Values from experiment

Experiment gives CoSn(OH)6 (Pn-3m, cubic) a unit cell of a = 7.78 Å. Experiments find that BaPrF6 (RbPaF6 type) has a unit cell of a = 8.024 Å, b = 11.58 Å, c = 5.616 Å.